| formula | unit cell, experimental |
|---|---|
| NaBiO3 (R-3, powder, ilmenite) | a = 5.567 Å, c = 15.989 Å |
| Bi2W2O9 (cation-deficient Aurivillius) | a = 5.44 Å, b = 5.413 Å, c = 23.74 Å |
| SrWO4 (tetragonal) | a = 5.4 Å |
| NaMnPO4 (natrophilite) | a = 10.53 Å, b = 5 Å, c = 6.29 Å |
| Bi7CaNaNb6O27 | a = 5.452 Å, b = 5.488 Å, c = 24.896 Å |
| GeSe | b = 3.83 Å, c = 4.38 Å |
| Cr25P8Si7 (I4/mcm, tetragonal) | a = 8.96 Å, c = 4.685 Å |
| NaCrSe2 (R-3m, NaHF2 type, hexagonal axes) | a = 3.71 Å, c = 20.29 Å |
| (NH4)2HPO4 (monoclinic) | a = 10.735 Å, b = 6.689 Å, c = 8 Å |
| Li2BaGeS4 (tetragonal) | a = 6.638 Å, c = 8.033 Å |
| KHg(CN)2Cl(H2O) | a = 8.971 Å, b = 4.221 Å, c = 18.855 Å |
| AmF3 (LaF3 type) | a = 7.044 Å, c = 7.225 Å |
| KOH (Fm-3m, B1 cubic, high-temperature phase, above 249 C) | a = 5.79 Å |
| La (hexagonal) | a = 3.75 Å |
| Cu2(AsO4)(OH) (olivenite) | a = 8.615 Å, b = 8.24 Å, c = 5.953 Å |
| Ti1.6Os1.4RuB2 (P-62m, 298 K) | a = 8.855 Å, c = 3.034 Å |